LaB6 (approximate, measured from Fermi level) was studied experimentally, and its valence band width equals 12 eV.

GaP (Gamma1 valence band bottom relative to valence band top) was studied experimentally, and its valence band width equals 12 eV.

As measured, EuS (valence p band only, excluding the 4f7 level above it) is found to have a valence band width of 3 eV.

As measured, InAs is found to have a valence band width of 12 eV.